La2.22Ca0.775Te4 (polycrystal, 6.7e+20 carriers per cm³, Hall, 298 K) | experimental | electron mobility 3.3 cm²/(V s)
PbTe (300 K) | experimental | electron mobility 2100 cm²/(V s)
CsBr (additively coloured, approximate value, Hall, 10 to 20 K) | experimental | electron mobility 8000 cm²/(V s)
GaAs (3.2e+17 carriers per cm³, n-type, neutron transmutation doped, annealed at 800 C, Hall, 300 K) | experimental | electron mobility 3470 cm²/(V s)
SnO2 (amorphous, film, post-annealed in air up to 300 C) | experimental | electron mobility 22 cm²/(V s)
ZnO (film, 6.4e+18 carriers per cm³, n-type, N-doped (0.1% NH3 flow), annealed in N2 at 800 C, Hall) | experimental | electron mobility 19.23 cm²/(V s)
SiC (P63mc, film, 6H, n-type epilayer, from cyclotron resonance line-shape fit, under photoexcitation, in the basal plane, 6 K) | experimental | electron mobility 110000 cm²/(V s)
ZnO (film, 1.1e+18 carriers per cm³, n-type, hydrogen-implanted, annealed at 900 C in oxygen, in the basal plane, Hall, 300 K) | experimental | electron mobility 61.3 cm²/(V s)
Sn (Fd-3m, α, light electrons in the Γ8 band, Hall, 100 K) | experimental | electron mobility 120000 cm²/(V s)
ZnO (film, 4.6e+20 carriers per cm³, hexagonal, Al-doped (sputtered from Zn-2% Al target), n-type, textured polycrystalline film, Hall, 298 K) | experimental | electron mobility 18.8 cm²/(V s)
GaAs (F-43m, zincblende, intrinsic, drift, 300 K) | experimental | electron mobility 8500 cm²/(V s)
In2O3 (film, maximum, grown by PA-MBE, Hall, 298 K) | experimental | electron mobility 226 cm²/(V s)
Cd0.18Hg0.82Te (film, 1e+17 carriers per cm³, n-type, as-grown by MBE at 160 C, higher Hg flux, Hall, 300 K) | experimental | electron mobility 6500 cm²/(V s)
ZnGa2O4 (Fd-3m, 1.2e+19 carriers per cm³, spinel, maximum experimental value, 298 K) | experimental | electron mobility 107 cm²/(V s)
Te (P3121, hexagonal, 300 K) | experimental | electron mobility 1100 cm²/(V s)
GaAs (film, epitaxial sputtered film, high resistivity, 300 K) | experimental | electron mobility 5000 cm²/(V s)
GaN | experimental | electron mobility 1150 cm²/(V s)
Fe2O3 (ceramic, activated mobility, derived from conductivity, 1273 K) | experimental | electron mobility 0.073 cm²/(V s)
SiC (R3m, 1e+17 carriers per cm³, 15R, 100 K) | experimental | electron mobility 1800 cm²/(V s)
InP (F-43m, film, sphalerite, undoped n-type epitaxial on GaAs:Cr, highest value, 77 K) | experimental | electron mobility 10500 cm²/(V s)
GaAs (film, 1e+14 carriers per cm³, n-type MOVPE epilayer, 77 K) | experimental | electron mobility 120000 cm²/(V s)
Cd2SnO4 (amorphous, film, 2.5e+20 carriers per cm³, pulsed laser deposited at 400 C in O2, Hall, 298 K) | experimental | electron mobility 29.7 cm²/(V s)
Si (low-field, impurity density 4e13 cm-3, drift, 8 K) | experimental | electron mobility 130000 cm²/(V s)
Al0.04Ga0.96As (film, n-type, OMVPE epitaxial layer, Hall, 77 K) | experimental | electron mobility 31000 cm²/(V s)